compound & method & elastic constant C12 [GPa] \\
\hline
Bi (adiabatic, 298 K) & experiment & 25 \\
MgO (cubic, 298 K) & experiment & 95 \\
Na (adiabatic, 298 K) & experiment & 6.3 \\
Al65Cu20Fe15 (icosahedral quasicrystal, 298 K) & experiment & 59 \\